In the laboratory, LiNbO3 (at 190.7 nm, in the basal plane) shows a refractive index of 1.82.